Laboratory data

In the laboratory, LiNbO3 (R3c, d31, congruent composition) shows a second-harmonic coefficient of -4.3 pm/V.

In the laboratory, KNbO3 (at 1313 nm, d33) shows a second-harmonic coefficient of 16 pm/V.